Values from experiment

[experimental] Ni (film, at 400 nm, normal incidence, mirror coating): reflectance = 55 %
[experimental] TlFeS2 (at 640 nm, raguinite, R1, lower of the two polarised values): reflectance = 26.3 %